- Er0.4Pr1.6Co13Fe4 (R-3m, Th2Zn17 type): Curie temperature (experimental) 1142 K